Values from experiment

ZnO (film, doped with 7% Al, Burstein-Moss shifted) by measurement -> optical gap 3.5 eV
HgGa2S4 (if interpreted as indirect transitions, unpolarized absorption edge) by measurement -> optical gap 2.8 eV
CdO (film, approximate value) by measurement -> optical gap 2.5 eV
BN (P63/mmc, hexagonal, reflection) by measurement -> optical gap 5.8 eV
FePSe3 (R-3, rhombohedral) by measurement -> optical gap 1.3 eV
ZnO (film, direct, E parallel to c, strained A-plane layer on sapphire grown at 650 C, polarized optical absorption, along c) by measurement -> optical gap 3.4 eV
CdS (film, predominantly hexagonal, chemical bath deposited, as grown, Cd-rich with hydroxide, fine-grained, electrolyte photocurrent spectroscopy) by measurement -> optical gap 2.3 eV
AgI (optical, 300 K) by measurement -> optical gap 2.8 eV